Experimental results

## (Ba0.7Sr0.3)0.995Nd0.005TiO3 (ceramic, at 1 kHz, 91-98% dense, 298 K)
Experimental results
static permittivity: 2058

## BaTiO3 (ceramic, constant stress, along poling direction)
Experimental results
static permittivity: 1700

## Al2O3 (ceramic, α, 99.9% pure, fine-grained, at 1 MHz, 298 K)
Experimental results
static permittivity: 9.8

## Bi2Te3 (from oscillator fit, free-carrier term separated, in the basal plane, 298 K)
Experimental results
static permittivity: 360

## CaCO3 (eps11 component, at 94 GHz, along a, 298 K)
Experimental results
static permittivity: 8.67

## ZnO (film, c-axis oriented film on glass)
Experimental results
static permittivity: 8.5

## MgAl2O4 (spinel, at 1 MHz, 298 K)
Experimental results
static permittivity: 8

## MgTiO3
Experimental results
static permittivity: 16

## LiTaO3 (clamped, along a)
Experimental results
static permittivity: 41

## S (along c)
Experimental results
static permittivity: 4.6

## CuCl2 (at 3 MHz)
Experimental results
static permittivity: 10

## SiO2 (amorphous, film, atmospheric-pressure CVD film)
Experimental results
static permittivity: 3.8

## CdS (P63mc, wurtzite, in the basal plane)
Experimental results
static permittivity: 8.28

## BaTi0.4Ga0.3Nb0.3O3 (ceramic, at microwave frequency)
Experimental results
static permittivity: 66

## CdS (constant stress, at 10 kHz, in the basal plane, 77 K)
Experimental results
static permittivity: 8.48

## CaTiO3 (Pnma, ceramic, microwave frequency)
Experimental results
static permittivity: 162